composition, source, magnetic order
YNi3 (weak itinerant), measured, ferromagnetic
"ErTiO3 (perovskite, at low temperature; ferromagnetic below Curie temperature)", measured, ferrimagnetic
Cs2CuCl4, measured, antiferromagnetic
"Ce4Sb3 (I-43d, Th3P4 type)", measured, ferromagnetic
ErAl (orthorhombic), measured, antiferromagnetic
MnSe (cubic), measured, antiferromagnetic
V4O7 (Magnéli phase), measured, antiferromagnetic
BaCoF4 (BaMnF4 type), measured, antiferromagnetic
DyAsO4 (ferromagnetic sheets in ac-plane), measured, antiferromagnetic
AgCrO2, measured, antiferromagnetic
"La0.72Sr2.28Mn2O7 (powder, n=2 Ruddlesden-Popper, A-type, moments in a-b plane)", measured, antiferromagnetic
Er2O2SO4 (orthorhombic), measured, antiferromagnetic
NdNiO3 (orthorhombic), measured, antiferromagnetic
NiPdF6, measured, ferromagnetic
"EuC6 (stage-1 graphite intercalation compound, triangular spin lattice, zero field)", measured, antiferromagnetic
FeI2 (P-3m1), measured, antiferromagnetic
TbGaO3 (orthorhombic), measured, antiferromagnetic
"La0.65Sr0.35MnO3 (powder, perovskite)", measured, ferromagnetic
MnO2, measured, antiferromagnetic
"Mn2TiO4 (P4322, α, tetragonal distorted spinel)", measured, ferrimagnetic
K3Mn2F7, measured, antiferromagnetic
"TlMnF4(H2O) (canted, weak ferromagnetism)", measured, antiferromagnetic
Yb2O2Se, measured, antiferromagnetic
CeCd2 (CeCd2 type), measured, antiferromagnetic